Values from experiment

| composition | magnetic order, measured |
|---|---|
| La0.65Sr0.35MnO3 (perovskite, half-metallic) | ferromagnetic |
| CoFeNi (fcc) | ferromagnetic |
| La2CuO4 (undoped, quasi-2D S=1/2 Heisenberg) | antiferromagnetic |
| GdBa2Cu3O7 (123-type, Gd moments, oxygen content 7-delta, for Gd) | antiferromagnetic |